Measured properties

- CdSO4 (orthorhombic, 298 K): density (measured) 4.69 g/cm³
- Fe (Im-3m, bcc, high-purity iron, 293 K): density (measured) 7.87 g/cm³
- Ca4Si3O9(OH)2 (foshagite, calculated from unit cell): density (measured) 2.74 g/cm³
- Bi (hex): density (measured) 9.808 g/cm³
- (NH4)2CrO4: density (measured) 1.886 g/cm³
- ZrB2: density (measured) 6.085 g/cm³
- CaSi2Al2O8(H2O)4 (gismondite): density (measured) 2.27 g/cm³
- Ni3(AsO4)2(H2O)8 (annabergite): density (measured) 3.3 g/cm³
- Gd (293 K): density (measured) 7.86 g/cm³
- Ga6SnTe10 (rhombohedral): density (measured) 5.67 g/cm³
- Cu3VS4 (P-43m, sulvanite): density (measured) 3.86 g/cm³
- GaAs: density (measured) 5.33 g/cm³
- CaZn2(PO4)2(H2O)2 (parascholzite, measured specific gravity): density (measured) 3.12 g/cm³
- PrH2: density (measured) 5.65 g/cm³
- Zn3N2 (Ia-3, cubic, calculated from unit cell): density (measured) 6.4 g/cm³
- KMn10Si12O30(OH)12 (parsettensite): density (measured) 2.59 g/cm³